Researchers measured Be3Al2Si6O18 (beryl, in the basal plane) and found that its Young's modulus is 226 GPa.